Measured properties

As measured, CdS (P63mc, wurtzite, direct, 300 K) is found to have a band gap of 2.49 eV.

As measured, Cu2O (direct, parity-forbidden, yellow exciton series limit, 4.2 K) is found to have a band gap of 2.17 eV.